As measured, Al2O3 (ceramic, 99.5% dense) is found to have a Poisson's ratio of 0.22. As measured, Be (P63/mmc, hcp) is found to have a Poisson's ratio of 0.08. As measured, Bi (polycrystal, cast, 291 K) is found to have a Poisson's ratio of 0.33. As measured, Al61Cr12Ti27 is found to have a Poisson's ratio of 0.19. As measured, Co (fcc, transverse strain along cube axis; derived from single-crystal elastic constants, along [100]) is found to have a Poisson's ratio of 0.4. As measured, Pt (Fm-3m, fcc) is found to have a Poisson's ratio of 0.36. Si3N4 (ceramic, hot-pressed, 99-100% dense) was studied experimentally, and its Poisson's ratio equals 0.27. Au (-S12/S11 from single-crystal compliances, along [100]) was studied experimentally, and its Poisson's ratio equals 0.457. Sm0.58Y0.42S (Fm-3m, NaCl type, along [111]) was studied experimentally, and its Poisson's ratio equals 0.034. GaN was studied experimentally, and its Poisson's ratio equals 0.25. As measured, Al (polycrystal, rolled) is found to have a Poisson's ratio of 0.36. SiC (P63mc, 6H, isotropic aggregate average from single-crystal elastic constants, 298 K) was studied experimentally, and its Poisson's ratio equals 0.169. As measured, Si3N4 (P63, β, nu_xy, in the basal plane) is found to have a Poisson's ratio of 0.35. As measured, Si3N4 (ceramic, density 3.2 g/cm3) is found to have a Poisson's ratio of 0.27. Al (film, approximate) was studied experimentally, and its Poisson's ratio equals 0.35. As measured, SiO2 (amorphous, substrate) is found to have a Poisson's ratio of 0.17.